{"formula": "Ag (purity at least 99.9%, 1000 K)", "source": "experimental", "thermal conductivity [W/(cm K)]": 3.74}
{"formula": "SiC (F-43m, polycrystal, β (cubic), made by pyrolysis of chlorosilanes, 11 K)", "source": "experimental", "thermal conductivity [W/(cm K)]": 0.0624}
{"formula": "Ti (298 K)", "source": "experimental", "thermal conductivity [W/(cm K)]": 0.221}
{"formula": "Bi2(SnO3)3 (ceramic, sample density 7.60 g/cm3, 375.5 K)", "source": "experimental", "thermal conductivity [W/(cm K)]": 0.028}
{"formula": "Sn (along c, 373.2 K)", "source": "experimental", "thermal conductivity [W/(cm K)]": 0.489}
{"formula": "LiAlSi4O10 (petalite, 391.5 K)", "source": "experimental", "thermal conductivity [W/(cm K)]": 0.0277}
{"formula": "C (Fd-3m, diamond, type I, 100 K)", "source": "experimental", "thermal conductivity [W/(cm K)]": 30.1}
{"formula": "AlAs (F-43m, zincblende)", "source": "experimental", "thermal conductivity [W/(cm K)]": 0.7}
{"formula": "K (Im-3m, bcc, 298 K)", "source": "experimental", "thermal conductivity [W/(cm K)]": 0.96}
{"formula": "Si (undoped, 298 K)", "source": "experimental", "thermal conductivity [W/(cm K)]": 1.3}
{"formula": "C (graphite, pyrolytic, along c, 2000 K)", "source": "experimental", "thermal conductivity [W/(cm K)]": 0.00807}
{"formula": "ZnSO4(H2O)7 (0.25 wt% FeSO4·7H2O impurity, third cooling run, 7.6 K)", "source": "experimental", "thermal conductivity [W/(cm K)]": 1.39}
{"formula": "Tb (along b, 298 K)", "source": "experimental", "thermal conductivity [W/(cm K)]": 0.1}
{"formula": "HgSe (300 K)", "source": "experimental", "thermal conductivity [W/(cm K)]": 0.017}
{"formula": "Be3Al2Si6O18 (P6/mcc, beryl, golden beryl variety, in the basal plane, 378 K)", "source": "experimental", "thermal conductivity [W/(cm K)]": 0.0354}
{"formula": "SiO2 (amorphous, fused silica, recommended values, high-purity clear fused, 300 K)", "source": "experimental", "thermal conductivity [W/(cm K)]": 0.0138}
{"formula": "Cu (polycrystal, oxygen-free high-conductivity, annealed)", "source": "experimental", "thermal conductivity [W/(cm K)]": 3.91}
{"formula": "C (graphite, pyrolytic graphite, along c, 373.2 K)", "source": "experimental", "thermal conductivity [W/(cm K)]": 0.0442}
{"formula": "Pt (purity at least 99.9%, 5 K)", "source": "experimental", "thermal conductivity [W/(cm K)]": 10.5}
{"formula": "GaAs (polycrystal, 700 K)", "source": "experimental", "thermal conductivity [W/(cm K)]": 0.125}
{"formula": "Al2O3 (ceramic, 99.5% alumina)", "source": "experimental", "thermal conductivity [W/(cm K)]": 0.19}
{"formula": "Pt (Fm-3m, fcc, 273 to 373 K)", "source": "experimental", "thermal conductivity [W/(cm K)]": 0.73}
{"formula": "Cd (P63/mmc, hexagonal close packed, 298 K)", "source": "experimental", "thermal conductivity [W/(cm K)]": 0.969}
{"formula": "Ga0.35In0.65As (polycrystal, 700 K)", "source": "experimental", "thermal conductivity [W/(cm K)]": 0.031}
{"formula": "C (diamond)", "source": "experimental", "thermal conductivity [W/(cm K)]": 24}
{"formula": "MgO (recommended values, 99.96% pure, 300 K)", "source": "experimental", "thermal conductivity [W/(cm K)]": 0.6}
{"formula": "AlP (lattice part, 300 K)", "source": "experimental", "thermal conductivity [W/(cm K)]": 0.8}
{"formula": "C (Fd-3m, diamond, type IIa)", "source": "experimental", "thermal conductivity [W/(cm K)]": 22}
{"formula": "SiO2 (amorphous, fibres)", "source": "experimental", "thermal conductivity [W/(cm K)]": 0.014}
{"formula": "Al2O3 (ceramic, 99.5% pure)", "source": "experimental", "thermal conductivity [W/(cm K)]": 0.37}
{"formula": "Cr (298.2 K)", "source": "experimental", "thermal conductivity [W/(cm K)]": 0.939}
{"formula": "S (polycrystal, rhombic (α), 80 K)", "source": "experimental", "thermal conductivity [W/(cm K)]": 0.00654}